composition & method & quadrupole splitting [mm/s] \\
\hline
Li0.62Ti0.32Fe2.03O4 (Fd-3m, powder, spinel, B site, from magnetic sextet, for Fe, 298 K) & experiment & 0.01 \\